Q: What unit cell has been measured for ZrB (cubic)?
A: a = 4.65 Å.

Task: give the experimental result for FeTiO3 (R-3, ilmenite).
Answer: unit cell a = 5.08 Å, c = 14.03 Å

Task: give the experimental result for AsV3 (Pm-3n, A15).
Answer: unit cell a = 4.75 Å

Q: What unit cell has been measured for TaC (face-centred cubic)?
A: a = 4.46 Å.

Task: give the experimental result for Cu2NiSn (Fm-3m, D0_3).
Answer: unit cell a = 5.98 Å

Q: What unit cell has been measured for Hg(CN)2 (F1_1)?
A: a = 9.71 Å, c = 8.94 Å.

Q: What unit cell has been measured for Sb2V (I4/mcm, CuAl2 type)?
A: a = 6.55 Å, c = 5.63 Å.

Q: What unit cell has been measured for Pt3Al (Pm-3m, L1_2)?
A: a = 3.88 Å.